Measured properties

Measurements on AlPO4 (orthorhombic (pseudotetragonal), 473 K) yield a unit cell of a = 7.115 Å, b = 7.111 Å, c = 7.039 Å.

Measurements on Bi4Te2S (R-3m, joseite B) yield a unit cell of a = 4.34 Å, c = 40.83 Å.